Cu2GeSe3 (Imm2, direct) by measurement -> band gap 0.78 eV
TiO2 (tetragonal, in the basal plane, 0 K) by measurement -> band gap 3.04 eV
La2NiMnO6 (direct) by measurement -> band gap 1.08 eV
GaSb (F-43m, sphalerite, 298 K) by measurement -> band gap 0.73 eV
CdS (crystalline electrodes) by measurement -> band gap 2.4 eV
Ho2Sn2Se7 by measurement -> band gap 1.45 eV
BaCdSnSe4 (orthorhombic) by measurement -> band gap 1.79 eV
CdS (P63mc, wurtzite, direct, 4 K) by measurement -> band gap 2.58 eV
ZnS (298 K) by measurement -> band gap 3.7 eV
AlN (P63mc, wurtzite, 300 K) by measurement -> band gap 6.15 eV
CuInS2 (I-42d, chalcopyrite) by measurement -> band gap 1.43 eV
CuInSe2 (film, direct, about 1 um film on GaAs, partly polycrystalline) by measurement -> band gap 1.02 eV
GaAs (low temperature, bulk GaAs transition in GaAs-GaInP superlattice sample, photoluminescence) by measurement -> band gap 1.52 eV
CdGeP2 (I-42d, chalcopyrite) by measurement -> band gap 1.72 eV
InP (direct, E0 critical point, 4.2 K) by measurement -> band gap 1.42 eV
InP (crystalline) by measurement -> band gap 1.25 eV
BaHgSnSe4 (orthorhombic) by measurement -> band gap 1.98 eV
CuCl (low temperature, exciton energy plus binding energy, exciton spectroscopy) by measurement -> band gap 3.39 eV
Ga0.14Al0.86As by measurement -> band gap 2.09 eV
AgSbS2 (photoconductivity, 85 K) by measurement -> band gap 2.06 eV
AgInSe2 (I-42d, chalcopyrite, direct) by measurement -> band gap 1.2 eV
ZnSiP2 (I-42d, pseudodirect or indirect, weak, E perpendicular to c, possibly defect-related, absorption, 124 K) by measurement -> band gap 2.14 eV
ZnO (film, electrodeposited) by measurement -> band gap 3.3 eV
HgI2 (tetragonal) by measurement -> band gap 2.15 eV